compound	transverse speed of sound (measured) [km/s]
Fe (polycrystal, 293 K)	3.2
MgCO3 (R-3c, calcite type, Hill average of single-crystal stiffnesses, 298 K)	4.8
NaCl (Fm-3m, rock salt, Hill average of measured single-crystal constants, 295 K)	2.6
Ag3AsS3 (proustite, polarised along [100], along [010], 293 K)	1.5
Si (polarised along [1-10], along [110], 293 K)	4.7
ZnO (in the basal plane)	2.9
Fe2SiO4 (Pnma, polycrystal, olivine structure, bulk density 4.287 g/cm3)	3.4
SrTiO3 (perovskite, isotropic aggregate value)	4.8
C (diamond, polarized along [1-10], along [110], 293 K)	12
Y3Fe5O12 (Ia-3d, garnet, cubic, Hill average of single-crystal constants, 293 K)	3.9
Ag (isotropic)	1.6
BaF2 (polarised along [001], along [110], 298 K)	2.3
KCl (sylvite, isotropic polycrystal average)	2.2
Al2SiO4F2 (topaz)	5.3
Al (298 K)	3
Mg2SiO4 (Pnma, polycrystal, α (olivine), 298 K)	5
Fe1.92Mg0.69Ca0.33Mn0.06Al2Si3O12 (Ia-3d, garnet, displacement [001], along [110])	4.9
PbMoO4 (polarised along [100], along [001])	2
FeS2 (Pa-3, pyrite)	5.5
W (isotropic average from single-crystal elastic constants, 673 K)	2.8
Eu (293 K)	1.2
TiO2 (P42/mnm, rutile, polarised along [1-10], along [110], 293 K)	3.3
RbI (Fm-3m, polycrystal, NaCl structure, derived from elastic constants and density, VRH average)	1.2
Pb5Ge3O11 (trigonal, Hill average of single-crystal constants, adiabatic, 298 K)	1.8
Ge (cubic)	3.2
Na2Al2Si3O10(H2O)2 (natrolite, quasi-shear, displacement in (010) plane, along [101])	3.9
LiBr (Fm-3m, polycrystal, NaCl structure, derived from elastic constants and density, VRH average)	2.1
LiNbO3 (along [001])	3.6
SrTiO3 (along [100], 293 K)	4.9
BN (F-43m, zinc blende, (C11-C12)/2 mode, derived from elastic constants, along [110], 300 K)	9.6
Na0.91Ca0.09Al1.09Si2.91O8 (plagioclase, displacement along [-101], along [101])	3.4
Mg3Al2(SiO4)3 (pyrope garnet, 298 K)	5